BaGe3 is a metallic conductor, and has no gap.

Tl2GeTe5 is known to have a gap of around 0.17 eV.